{"formula": "LiH3(SeO3)2 (298 K)", "source": "experimental", "piezoelectric coefficient d26 [pC/N]": -14.6}
{"formula": "YCa4O(BO3)3", "source": "experimental", "piezoelectric coefficient d26 [pC/N]": 8}
{"formula": "PrCa4O(BO3)3", "source": "experimental", "piezoelectric coefficient d26 [pC/N]": 16}